Experimental results

Q: What unit cell has been measured for La2(Si6O13)(TeO3)2 (monoclinic)?
A: a = 14.766 Å, b = 7.318 Å, c = 8.099 Å.

Task: give the experimental result for Fe (bcc).
Answer: unit cell a = 2.866 Å

Task: give the experimental result for Ca2Al4Si12O32(H2O)10 (powder, goosecreekite).
Answer: unit cell b = 17.56 Å, c = 7.35 Å

Task: give the experimental result for WCl4S9 (P-421c, WCl4S·S8 adduct, tetragonal).
Answer: unit cell a = 16.606 Å, c = 10.546 Å

Q: What unit cell has been measured for VO2 (P42/mnm, rutile, metallic phase, above 340 K transition)?
A: a = 4.555 Å, c = 2.851 Å.

Q: What unit cell has been measured for Pb5Sb3AsS11 (lopatkaite, monoclinic)?
A: a = 8.081 Å, b = 23.36 Å, c = 21.488 Å.

Q: What unit cell has been measured for K2LiAlF6 (P3m1, high-temperature form)?
A: a = 5.614 Å, c = 13.754 Å.

Q: What unit cell has been measured for KClO4 (orthorhombic)?
A: a = 7.24 Å, b = 8.84 Å, c = 5.65 Å.

Task: give the experimental result for Gd1.85Ce0.15CuO4 (I4/mmm, T', slightly oxygen deficient (O4-y)).
Answer: unit cell a = 3.901 Å, c = 11.84 Å

Q: What unit cell has been measured for Al4.525Ti0.168Si1.306O9.737 (mullite, formula from wt% analysis)?
A: a = 7.564 Å, b = 7.701 Å, c = 2.893 Å.

Task: give the experimental result for BaTi0.94Zr0.06O3 (Pm-3m, powder, cubic perovskite).
Answer: unit cell a = 4.021 Å

Q: What unit cell has been measured for TiC0.921 (296 K)?
A: a = 4.318 Å.